Experimental results

Mo3Ge (incongruent, peritectic, approximate) | experimental | melting point 1750 °C
(SiH3)2O | experimental | melting point -144 °C
Te | experimental | melting point 455 °C
GaP (F-43m, zinc blende) | experimental | melting point 1500 °C
Rb2HgP2Se6 (congruent) | experimental | melting point 578 °C
MnSi (P213, B20) | experimental | melting point 1275 °C
Nb5Ga3 (congruent) | experimental | melting point 1950 °C
LiRbBeF4 (incongruent) | experimental | melting point 544 °C
MgO (cubic) | experimental | melting point 2790 °C
PtP2 (Pa-3, approximate) | experimental | melting point 1500 °C
CsAgCl2 (incongruent) | experimental | melting point 310 °C
NSF3 | experimental | melting point -72.6 °C